Reported measurements

CdS (Cd-saturated, for Cd, 973 to 1423 K) | experimental | activation energy of diffusion 2 eV
Fe (fcc, self-diffusion, for Fe) | experimental | activation energy of diffusion 2.8958 eV
GaAs (for Se) | experimental | activation energy of diffusion 4.1 eV
Fe (Im-3m, α, for W) | experimental | activation energy of diffusion 3.0355 eV
Fe (bcc, mean of literature values, for C) | experimental | activation energy of diffusion 0.9 eV
PbS (with Ag2S added, for Cu, 473 to 773 K) | experimental | activation energy of diffusion 0.31 eV
Si (for Ga, 1378 to 1633 K) | experimental | activation energy of diffusion 3.51 eV
PbF2 (β (cubic), fluorine motion, BPP analysis, for F, 298 to 573 K) | experimental | activation energy of diffusion 0.74 eV
SiO2 (amorphous, Type I vitreous silica, for Na, 523 to 873 K) | experimental | activation energy of diffusion 1.12 eV
SiC (P63mc, 6H, slow component, along (001), for Be, 1973 to 2523 K) | experimental | activation energy of diffusion 5.2 eV
TiSi2 (for P, 823 to 1073 K) | experimental | activation energy of diffusion 2 eV
Pb0.917Sn0.083 (for Sn) | experimental | activation energy of diffusion 0.97 eV
Na2S (in hydrogen, for Na, 793 to 973 K) | experimental | activation energy of diffusion 1.66 eV
Ag (for Ag) | experimental | activation energy of diffusion 1.76 eV
NbH0.709 (β, for H, 163 to 193 K) | experimental | activation energy of diffusion 0.18 eV
Si (for Si, 1373 to 1573 K) | experimental | activation energy of diffusion 5 eV